Task: give the experimental result for CsI (Pm-3m, CsCl type, Hill average from single-crystal constants, 286 K).
Answer: shear modulus 7.4 GPa

Q: What shear modulus has been measured for Cu (Hill average from single-crystal moduli, 298 K)?
A: 47 GPa.

Task: give the experimental result for MgO (derived from single-crystal elastic compliances, along [111], 298 K).
Answer: shear modulus 114 GPa

Task: give the experimental result for ZnO (P63mc, wurtzite, Hill average from single-crystal constants, 293 K).
Answer: shear modulus 46 GPa

Task: give the experimental result for Au (hard drawn).
Answer: shear modulus 28 GPa

Q: What shear modulus has been measured for Ti (P63/mmc, α (hcp), high purity, 298 K)?
A: 40 GPa.

Task: give the experimental result for V (Im-3m, bcc).
Answer: shear modulus 46 GPa

Task: give the experimental result for ZnO (P63mc, wurtzite, Hill average from single-crystal constants, 298 K).
Answer: shear modulus 46 GPa

Q: What shear modulus has been measured for Al (along [111])?
A: 25 GPa.

Q: What shear modulus has been measured for Co (polycrystal, 99.6% purity, 473 K)?
A: 76 GPa.

Task: give the experimental result for Ni (fcc).
Answer: shear modulus 79 GPa

Q: What shear modulus has been measured for CsBr (Pm-3m, CsCl structure, Hill average of single-crystal constants, 293 K)?
A: 8.8 GPa.

Q: What shear modulus has been measured for Sb?
A: 20 GPa.

Task: give the experimental result for Mo (Im-3m, bcc).
Answer: shear modulus 120 GPa

Q: What shear modulus has been measured for Mg2SiO4 (beta-phase)?
A: 114 GPa.

Task: give the experimental result for CdTe (single-crystal shear modulus equal to (C11-C12)/2, not polycrystal average, 300 K).
Answer: shear modulus 8.3 GPa

Q: What shear modulus has been measured for MgSiO3 (enstatite, Voigt-Reuss-Hill average, 298 K)?
A: 75 GPa.

Q: What shear modulus has been measured for Pd80Si20 (amorphous)?
A: 35 GPa.

Q: What shear modulus has been measured for Si (film, polycrystalline film, 296 K)?
A: 65 GPa.

Task: give the experimental result for Si (300 K).
Answer: shear modulus 64 GPa

Task: give the experimental result for Al2O3 (R-3c, α-Al2O3, Hill average of single-crystal constants, 300 K).
Answer: shear modulus 163 GPa

Task: give the experimental result for TiAl (relaxed, resolved on {111}<11-2> slip system).
Answer: shear modulus 58 GPa

Q: What shear modulus has been measured for Si3N4 (ceramic, β, isotropic polycrystal)?
A: 125 GPa.

Task: give the experimental result for Pb (Fm-3m, fcc).
Answer: shear modulus 5.4 GPa

Q: What shear modulus has been measured for Al (soft, 99.99% pure)?
A: 25 GPa.

Task: give the experimental result for Si3N4 (ceramic).
Answer: shear modulus 122 GPa

Task: give the experimental result for Li (83 K).
Answer: shear modulus 4.2 GPa

Q: What shear modulus has been measured for Nb (Im-3m, bcc)?
A: 37 GPa.

Q: What shear modulus has been measured for BaO?
A: 37 GPa.

Q: What shear modulus has been measured for TiO2 (298 K)?
A: 92 GPa.

Task: give the experimental result for Pt (low-temperature limit).
Answer: shear modulus 66 GPa

Task: give the experimental result for Co.
Answer: shear modulus 82 GPa